DyTl3I6 (congruent) by measurement -> melting point 443 °C
K2NbCl5 by measurement -> melting point 718 °C
Ca3MgSi2O8 by measurement -> melting point 1570 °C
BaSe by measurement -> melting point 1830 °C